Experimental results

formula, source, superconducting temperature [K]
"Nb3In (Pm-3n, A15, high-pressure synthesis; highest reported, composition may deviate from 3:1)", measured, 9.2
"Nb3Al (Pm-3n, A15)", measured, 18.55
"YBa2Cu3O7 (film, onset, sputtered film on YSZ, transition width 1.5 K)", measured, 92
Tc (hcp), measured, 7.85
CaAlSi (cubic Laves), measured, 2.6
"Nb20Mo30Ru30Rh10Pd10 (P63/mmc, hcp-related, multisite)", measured, 6.1
"Nb0.6Re0.1Zr0.1Hf0.1Ti0.1 (Im-3m, bcc)", measured, 5.7
"V0.5Ti0.49Ta0.01 (β, bcc)", measured, 7